Measured properties

composition & method & piezoelectric coefficient d31 [pC/N] \\
\hline
Pb(Zr0.95Ti0.05)O3 (R3c, ceramic, rhombohedral R3c, poled, doped with about 2% Nb) & experiment & -16 \\
BaTiO3 (ceramic, poled ceramic) & experiment & -80 \\